- TbB6 (X-ray density, nominal MB6): density (experimental) 5.4 g/cm³
- BeCl2 (Ibam, orthorhombic): density (experimental) 1.9 g/cm³
- CaSO4(H2O)2 (C2/c, gypsum, approximate specific gravity): density (experimental) 2.3 g/cm³
- AgTaS3 (orthorhombic, layered): density (experimental) 6.8 g/cm³